Reported measurements

compound & method & hyperfine field [kOe] \\
\hline
Fe2O3 (γ, Fe3+, for Fe, 298 K) & experiment & 496 \\
EuCO3 (saturation value, Eu2+, Eu-151, for Eu) & experiment & 319 \\
Gd (dilute Eu impurity in Gd metal, negative sign, for Eu) & experiment & 290 \\
Ho0.19Lu0.81 (low temperature, in 37.2 kOe applied field, for Ho) & experiment & 5040 \\
Fe (Im-3m, bcc, for Fe) & experiment & 339 \\
MnF2 (P42/mnm, rutile, about 1% Fe2+ dopant on Mn site, zero applied field, for Fe, 4.2 K) & experiment & 227 \\
Fe0.942C0.058 (martensite, Fe nearest neighbour to octahedral C, for Fe, 298 K) & experiment & 267 \\
Cr0.4Co0.1Zn0.5Fe2O4 (Fd-3m, spinel, tetrahedral A site, for Fe, 298 K) & experiment & 510 \\
EuCu5 (extrapolated to 0 K, for Eu) & experiment & 269 \\
Y2.7Ce0.3Fe5O12 (Ia-3d, powder, garnet, tetrahedral 24d site, for Fe, 298 K) & experiment & 398 \\
Fe3O4 (magnetite, tetrahedral A site, natural near-stoichiometric magnetite in ore, for Fe) & experiment & 489 \\
CaTi0.60Fe0.40O2.80 (octahedral site, for Fe, 4.2 K) & experiment & 478 \\
NiFe2Se4 (lower-field site of two Fe sites, magnetically ordered, for Fe) & experiment & 35 \\
Fe0.5Mn0.5TiO3 (ilmenite, zero applied field, used to calculate spectrum lines, for Fe, 4.2 K) & experiment & 75 \\
La0.6Sr0.4FeO3 (R-3c, rhombohedral, Fe(3-x)+ sextet 1, oxygen-deficient, quenched in CO/CO2 90:10, for Fe, 130 K) & experiment & 557 \\
Cu0.45Ni0.55 (at 57Fe probe nuclei, for Fe, 0 K) & experiment & 246 \\
Fe3O4 (powder, B site (pattern II), for Fe, 300 K) & experiment & 463 \\
Fe72Pt28 (atomically disordered, for Fe, 4.2 K) & experiment & 363 \\
MnAs (for As, 77 K) & experiment & 283 \\
FeOOH (high-pressure FeOOH, for Fe, 0 K) & experiment & 525 \\
IrMnSn (for Sn, 4.2 K) & experiment & 59 \\
Fe2O3 (hematite, saturation value, for Fe) & experiment & 542 \\
Co (for Co) & experiment & 217 \\
FeGe (hexagonal, saturation value, for Fe) & experiment & 155 \\